Reported measurements

compound & method & density [g/cm³] \\
\hline
InLa3Ge0.5S7 (hexagonal, calculated from X-ray cell) & experiment & 4.8 \\
BaSnS2 (monoclinic, calculated from X-ray cell) & experiment & 4.7 \\
BN (ceramic, hexagonal, sintered) & experiment & 2.3 \\
Rb2S5 (288 K) & experiment & 2.6 \\
YbCl3(H2O)6 (orthorhombic) & experiment & 2.6 \\
CuTi2(PO4)2O2 (P21/c, powder, α, calculated from X-ray cell) & experiment & 3.7 \\
Fe (293 K) & experiment & 7.9 \\
Ba(Pr0.5Ta0.5)O3 (perovskite-type) & experiment & 7.4 \\
FeCl2(NH3)6 (cubic) & experiment & 1.4 \\
Ru (73 K) & experiment & 12 \\
Ce2O3 (P-3m1, La2O3 type, calculated from X-ray cell) & experiment & 6.9 \\
KHSO4 (orthorhombic, 298 K) & experiment & 2.3 \\
BaF2 & experiment & 4.8 \\
Al2SiO4F1.8(OH)0.2 (topaz, natural, 18.56% F, 0.98% water) & experiment & 3.6 \\
As2S2 (realgar) & experiment & 3.5 \\
Cu2GeTe3 (diamond type, calculated from lattice constant) & experiment & 6.1 \\
Li3N (hexagonal) & experiment & 1.3 \\
Pb5(PO4)3Cl (P63/m, pyromorphite, calculated from X-ray cell) & experiment & 7.1 \\
Pb(UO2)4(PO4)2(OH)4(H2O)7 (Cmcm, renardite) & experiment & 4.3 \\
Rb2NaPdF6 (I4/mmm, tetragonal, 298 K) & experiment & 4.4 \\
PbO2 & experiment & 9.3 \\
Mn (I-43m, α, 298 K) & experiment & 7.5 \\
Ba6Sn7S20 (monoclinic, calculated from lattice parameters) & experiment & 4.2 \\
NaAlSi3O8 (high albite, 298 K) & experiment & 2.6 \\